## Cu2O(SO4) (dolerophanite, X-ray density, 298 K)
Experimental results
density: 4.171 g/cm³

## Be (rounded value, 298 K)
Experimental results
density: 1.8 g/cm³

## Cu (wire, from specific gravity, average value)
Experimental results
density: 8.93 g/cm³

## Ni (printed as specific gravity)
Experimental results
density: 8.902 g/cm³

## MnS2 (hauerite, 301 K)
Experimental results
density: 3.481 g/cm³

## Na3AlF6 (P21/c, cryolite)
Experimental results
density: 2.948 g/cm³

## Ag3AsS3 (proustite, specific gravity of mineral)
Experimental results
density: 5.57 g/cm³

## Sn2SBr2 (hexagonal)
Experimental results
density: 4.88 g/cm³